Measured properties

Task: give the experimental result for SiO2 (tridymite, orthorhombic).
Answer: density 2.26 g/cm³

Task: give the experimental result for NdSnTe2.
Answer: density 7.1 g/cm³

Task: give the experimental result for Ni (293 K).
Answer: density 8.7 g/cm³

Q: What density has been measured for AgSbS2 (miargyrite)?
A: 5.19 g/cm³.

Q: What density has been measured for MgO (ceramic, approximate, 298 K)?
A: 3.5 g/cm³.

Q: What density has been measured for CaAl4O7 (C2/c, X-ray density)?
A: 2.9 g/cm³.

Task: give the experimental result for ZnTe (300 K).
Answer: density 5.636 g/cm³

Q: What density has been measured for Gd5(BO3.66F0.34)3F (P63/m, apatite type, X-ray density, O/F ratio assigned by charge balance, 293 K)?
A: 7.011 g/cm³.

Q: What density has been measured for Np (298 K)?
A: 20.35 g/cm³.

Q: What density has been measured for LiFePO4?
A: 3.44 g/cm³.

Q: What density has been measured for GeFe2O4 (Fd-3m, brunogeierite, calculated from X-ray cell)?
A: 5.51 g/cm³.

Task: give the experimental result for Al2O3 (specific gravity).
Answer: density 3.98 g/cm³